Laboratory data

PbF2 (Fm-3m, fluorite, Hill average of single-crystal elastic constants, 300 K) | experimental | shear modulus 22.97 GPa
Be (298 K) | experimental | shear modulus 135 GPa